[measured] BaTiO3: piezoelectric coefficient d24 = 246 pC/N